Reported measurements

| composition | melting point [K], measured |
|---|---|
| Fe3Si (Fm-3m, DO3) | 1503 |
| P4O10 (H (hexagonal), at triple point, 479.9 kPa) | 693 |